Measured properties

By experiment, one obtains for Be2SiO4 (phenacite, isotropic average, 298 K) a shear modulus of 99 GPa.
By experiment, one obtains for Eu a shear modulus of 7.8 GPa.
By experiment, one obtains for Cu (polycrystal, high purity, annealed) a shear modulus of 44 GPa.
Measurements on NaNO3 (R-3c, nitratine, isotropic average, 298 K) yield a shear modulus of 12 GPa.
By experiment, one obtains for Mo a shear modulus of 120 GPa.
Measurements on AgI (β) yield a shear modulus of 4.4 GPa.
Measurements on Ca10(PO4)6(OH)2 (hydroxyapatite, 298 K) yield a shear modulus of 46 GPa.
Measurements on W (Im-3m, bcc) yield a shear modulus of 156 GPa.
Measurements on Sn yield a shear modulus of 21 GPa.
Measurements on Ag (apparently single-crystal C44, not polycrystal average) yield a shear modulus of 44 GPa.
By experiment, one obtains for Ag (polycrystal) a shear modulus of 26 GPa.